formula	unit cell (lab-measured)
Li2MnTiO4 (Fm-3m, disordered NaCl type)	a = 4.22 Å